composition	density (experimental) [g/cm³]
InI	5.3
Ta5Si3	13.401
BN (hexagonal, theoretical (X-ray) density)	2.28
Ir2S3 (orthorhombic, 298 K)	10.2
Sn (white, wrought, 298 K)	7.3
NiO (298 K)	6.79
Na1.6Ca0.2Al2Si5.2O14.4 (oligoclase)	2.7
Be (polycrystal, commercial wire)	1.85
Ag3SbS3 (R3c, pyrargyrite)	5.875
Fe2O3 (maghemite (γ, defect spinel))	4.87
Ag2S (P21/c, α, monoclinic)	7.26
Li2In2GeS6 (monoclinic, calculated from X-ray cell)	3.444
Si3N4 (P31c, α, calculated from lattice constants)	3.188
PbTeO3 (plumbotellurite, α, orthorhombic)	7.2
Na3SbS4(H2O)9	1.84
Ge (Fd-3m, diamond)	5.353
NiCl2(H2O)6 (C2/m, nickelbischofite)	1.932
CaMg(CO3)2 (R-3, dolomite, specific gravity of natural mineral)	2.8
S (orthorhombic, 298 K)	2.086
Nd2S3 (α (orthorhombic))	5.52
Ca(Al0.5Ta0.5)O3 (perovskite-type)	5.779
Sr2Y2.67Sn3S12 (hexagonal, calculated from X-ray cell)	4.163
MgSiO3 (Pbca, enstatite, 293 K)	3.18
Pb6(BO3)2(MoO4)O2 (X-ray density)	7.546